Measured properties

- GaAs (zincblende, 300 K): elastic constant C44 (measured) 59.9 GPa
- Zn (P63/mmc, hcp, 298 K): elastic constant C44 (measured) 38.3 GPa
- NaCl (295 K): elastic constant C44 (measured) 12.7 GPa
- CoO (Fm-3m, NaCl structure): elastic constant C44 (measured) 80 GPa
- MgF2 (tetragonal, 298 K): elastic constant C44 (measured) 55.2 GPa
- AgCl (230 K): elastic constant C44 (measured) 6.35 GPa
- W (Im-3m, bcc, 298 K): elastic constant C44 (measured) 161 GPa
- Bi12GeO20 (I23): elastic constant C44 (measured) 25 GPa
- Al2O3 (sapphire): elastic constant C44 (measured) 148 GPa
- MgAl2O4 (Fd-3m, spinel, natural crystal, adiabatic, before heat treatment, 723 K): elastic constant C44 (measured) 150.3 GPa
- NbC (Fm-3m, rock salt): elastic constant C44 (measured) 150 GPa
- Be (hexagonal): elastic constant C44 (measured) 165.5 GPa
- Mg0.76Fe0.24O (ferropericlase): elastic constant C44 (measured) 123 GPa
- (Ta0.99Nb0.01Se4)2I (near the Peierls transition region, at 15 MHz): elastic constant C44 (measured) 1.4 GPa
- MgO(Al2O3)3.5 (spinel, 293 K): elastic constant C44 (measured) 158.6 GPa
- InP (F-43m, zinc-blende, average of three measurements, 298 K): elastic constant C44 (measured) 44.2 GPa
- MoS2: elastic constant C44 (measured) 18.6 GPa
- Pd (Fm-3m, fcc, 300 K): elastic constant C44 (measured) 72 GPa
- UO2 (fluorite, 298 K): elastic constant C44 (measured) 62 GPa
- ThO2 (cubic, 298 K): elastic constant C44 (measured) 79.7 GPa
- GaP (F-43m, zincblende, n-type, 1-8e16 cm-3, 300 K): elastic constant C44 (measured) 70.47 GPa
- Ti0.716Cr0.284 (Im-3m, bcc, 300 K): elastic constant C44 (measured) 47.7 GPa
- KF (240 K): elastic constant C44 (measured) 12.65 GPa
- GaSb: elastic constant C44 (measured) 43.25 GPa